According to lab measurements, GaAs ((100) face, p-type, with Bi) has a Schottky barrier for holes of 0.61 eV.
According to lab measurements, Si (p-type Si, infrared detector diode, with PtSi) has a Schottky barrier for holes of 0.22 eV.